Experimental results

[experimental] Tm (5p, doublet not resolved, for Tm): core-level binding energy = 32 eV
[experimental] NaF (2p, relative to vacuum level, for Na): core-level binding energy = 34.6 eV
[experimental] TiB2 (for B): core-level binding energy = 187.2 eV
[experimental] SnO2 (3d5/2, for Sn): core-level binding energy = 486.6 eV
[experimental] La2CuO4 (2p3/2 main line (3d10 ligand-hole final state), for Cu): core-level binding energy = 933 eV
[experimental] Pb (4p3/2, for Pb): core-level binding energy = 645 eV
[experimental] Cu2ZnSnS4 (film, 2p3/2, for S): core-level binding energy = 162 eV
[experimental] Co (2p3/2 (L3), for Co): core-level binding energy = 778 eV
[experimental] Fe2O3 (2p1/2, for Fe): core-level binding energy = 724.9 eV
[experimental] KBrO4 (3d, for Br): core-level binding energy = 77.6 eV
[experimental] Pb (4d5/2, for Pb): core-level binding energy = 413 eV
[experimental] BiOI (powder, Bi 4f7/2, Bi3+ component, microplates, for Bi): core-level binding energy = 159.4 eV